InSb (I, 300 K) by measurement -> electronic permittivity 16
Tb2O3 (cubic C-type) by measurement -> electronic permittivity 4.5
CdS (in the basal plane) by measurement -> electronic permittivity 5.3
CaO (square of refractive index) by measurement -> electronic permittivity 3.3
AgI (F-43m, zinc blende) by measurement -> electronic permittivity 4.7
TiO2 (rutile, along c, 300 K) by measurement -> electronic permittivity 8.4
LiBr (Fm-3m, rock salt) by measurement -> electronic permittivity 3.2
Al2SiO5 (sillimanite, optical frequencies, along b) by measurement -> electronic permittivity 2.8
CuAl0.8Ga0.2Se2 (from reflectivity at 3000-4000 cm-1, along c) by measurement -> electronic permittivity 6.1
KI (Fm-3m, NaCl type) by measurement -> electronic permittivity 2.6
LiTaO3 (in the basal plane, 300 K) by measurement -> electronic permittivity 4.5
GdP (Fm-3m, rocksalt, free-carrier contribution subtracted, 300 K) by measurement -> electronic permittivity 11
CdP2 (tetragonal, in the basal plane, 300 K) by measurement -> electronic permittivity 8.1
CdS (P63mc, wurtzite, in the basal plane, 290 K) by measurement -> electronic permittivity 5.3
PbTe (8e+18 carriers per cm³, p-type, 77 K) by measurement -> electronic permittivity 35
Ag0.8In1.2Te2.2 (298 K) by measurement -> electronic permittivity 13
Si by measurement -> electronic permittivity 12
NaBr (from n squared) by measurement -> electronic permittivity 2.6
CdI2 (along c) by measurement -> electronic permittivity 4.3
Sb2Se3 (orthorhombic, along c) by measurement -> electronic permittivity 15
C60 (film, fullerite, low-frequency value from optical interference fringes) by measurement -> electronic permittivity 4.1
ZnSe by measurement -> electronic permittivity 5.4
TiO2 (P42/mnm, rutile, along c, 298 K) by measurement -> electronic permittivity 8.4
BaTiO3 (from n squared) by measurement -> electronic permittivity 5.8
CdS by measurement -> electronic permittivity 5.4
Ho2O3 (film, optical-region permittivity, evaporated thin film, amorphous or polycrystalline) by measurement -> electronic permittivity 3.6
SnTe by measurement -> electronic permittivity 45
LiI (Fm-3m, rocksalt, long-wavelength electronic) by measurement -> electronic permittivity 3.4
NH4Cl (solid) by measurement -> electronic permittivity 2.6
KAlSi3O8 (orthoclase (adularia), at optical frequencies, along a) by measurement -> electronic permittivity 2.3
InAs by measurement -> electronic permittivity 12
RbCl by measurement -> electronic permittivity 2.2